Experimental results

Experiments find that Bi (isotropic solid, 293 K) has a longitudinal speed of sound of 2.18 km/s.